Laboratory data

When HgTe (linear temperature fit extrapolated to 0 K, with CdTe, 0 K) is measured, the size of the valence band offset is 570 meV.